Reported measurements

When Si (Fd-3m, diamond, indirect, 298 K) is measured, the band gap is 1.14 eV.

Researchers measured As2S3 (amorphous) and found that its band gap is 2.37 eV.

Researchers measured Ca0.78Li0.22Al0.78Si1.22N3 (Cmc21, orthorhombic) and found that its band gap is 5.08 eV.

When Si (0 K value from Varshni fit, 0 K) is measured, the band gap is 1.17 eV.

Researchers measured Ga2Se3 (F-43m, α, zincblende type, approximate) and found that its band gap is 1.9 eV.

When NbI5 is measured, the band gap is 1.0 eV.

When SiC (β cubic, indirect, 300 K) is measured, the band gap is 2.2 eV.

When BC2N (film, hexagonal, direct, approximate, CVD film, scanning tunnelling spectroscopy) is measured, the band gap is 2.0 eV.

Researchers measured BaCuTeF (P4/nmm, film, epitaxial film, weak absorption, 298 K) and found that its band gap is 2.3 eV.

When SiC (P63mc, 6H, 300 K) is measured, the band gap is 3.1 eV.

Researchers measured BiOCl (tetragonal matlockite structure) and found that its band gap is 3.4 eV.

Researchers measured Cu3N (film, indirect, activated reactive evaporation) and found that its band gap is 1.6 eV.

When Co2Ge3Te3 (n-type) is measured, the band gap is 0.77 eV.

Researchers measured Al4SiO8 (mullite, 2:1-mullite) and found that its band gap is 7.7 eV.

Researchers measured GaP (F-43m, zinc blende, indirect, optical under hydrostatic pressure, 300 K) and found that its band gap is 2.22 eV.

Researchers measured Al0.3Ga0.7As (298 K) and found that its band gap is 1.87 eV.